Laboratory data

Researchers measured In3.33Mo15Se19 (P63/m, shortest Mo-Se distance, for Mo-Se) and found that its bond length is 2.5 Å.
Researchers measured Pb3O4 (P42/mbc, minium, Pb(II)-O, two longer bonds, for Pb-O) and found that its bond length is 2.2 Å.
Researchers measured PbBi2Se4 (R-3m, for Bi-Se) and found that its bond length is 3 Å.
Researchers measured Y2SiO5 (X1, monoclinic, shortest, Y1 site (nine-coordinated), for Y-O) and found that its bond length is 2.2 Å.
Researchers measured NiO (for Ni-O) and found that its bond length is 2.1 Å.
When KCrO3Cl (for Cr-Cl) is measured, the bond length is 2.2 Å.
When LiFePO4 (Pnma, olivine, shortest Fe-O distance, for Fe-O) is measured, the bond length is 2.1 Å.
Researchers measured RbCl (for Rb-Cl) and found that its bond length is 3.3 Å.
When HfAl3 (I4/mmm, D0_23, for Al-Al) is measured, the bond length is 2.8 Å.
Researchers measured Na2Si2O5 (β, mean over SiO4 tetrahedra, for Si-O) and found that its bond length is 1.6 Å.
When Fe (bcc, for Fe-Fe) is measured, the bond length is 2.5 Å.
Researchers measured K2MoOCl5 (halogen cis to O, for Mo-Cl) and found that its bond length is 2.4 Å.
When Fe (Im-3m, δ, bcc, for Fe-Fe, 1698 K) is measured, the bond length is 2.5 Å.
Researchers measured PrAs (Fm-3m, NaCl type (B1), for Pr-As) and found that its bond length is 3 Å.
When FeO (Fm-3m, NaCl structure, for Fe-O) is measured, the bond length is 2.2 Å.
When Gd2Se2O (average, coordination number 5, for Gd-Se) is measured, the bond length is 3 Å.